Experimental results

formula, source, defect level above the valence band [eV]
"Ge (substitutional, single acceptor 0/-, p-type, for Ni)", experimental, 0.215
"GaAs (F-43m, zincblende, acceptor, As site, for Ge)", experimental, 0.0404
"Si (donor, p-type, electron irradiated, before anneal, for divacancy)", experimental, 0.19
"Si (donor, metastable configuration, for Fe-Ga pair)", experimental, 0.14